Q: What diffusion prefactor D0 has been measured for Si (intrinsic, for Al)?
A: 1350 cm²/s.

Q: What diffusion prefactor D0 has been measured for Fe (Im-3m, alpha, chemical diffusion, 4.5-7.1 at% Si, for Si, 1368 to 1623 K)?
A: 0.44 cm²/s.